Measured properties

Ti (β, dilute, below 1940 K, for O) by measurement -> activation energy of diffusion 202 kJ/mol
Cu (fcc, for Au) by measurement -> activation energy of diffusion 208 kJ/mol
Na (for Au, 274 to 350 K) by measurement -> activation energy of diffusion 9.2 kJ/mol
Fe (α, for N) by measurement -> activation energy of diffusion 78 kJ/mol
CaTiSiO5 (titanite, orientation given as //(100), in air, for Pb, 923 to 1300 K) by measurement -> activation energy of diffusion 328 kJ/mol
Zr0.9726Sn0.0274 (for Zr, 1013 to 1100 K) by measurement -> activation energy of diffusion 268 kJ/mol
Ce (for Ce, 992 to 1044 K) by measurement -> activation energy of diffusion 88 kJ/mol
NaCl (Fm-3m, NaCl type, for Na) by measurement -> activation energy of diffusion 171 kJ/mol
SiO2 (amorphous, molecular O2, interstitial, for O2) by measurement -> activation energy of diffusion 112 kJ/mol
Ni (for S, 1078 to 1495 K) by measurement -> activation energy of diffusion 219 kJ/mol
Cu (for Co) by measurement -> activation energy of diffusion 226 kJ/mol
Pt (for H, 873 to 1173 K) by measurement -> activation energy of diffusion 25 kJ/mol
Al (for Cu) by measurement -> activation energy of diffusion 126 kJ/mol
U0.9Zr0.1 (γ, chemical interdiffusion, for U-Zr, 1223 to 1348 K) by measurement -> activation energy of diffusion 134 kJ/mol
Li (polycrystal, for Sb, 413 to 449 K) by measurement -> activation energy of diffusion 174 kJ/mol
V (for V, 997 to 1915 K) by measurement -> activation energy of diffusion 310 kJ/mol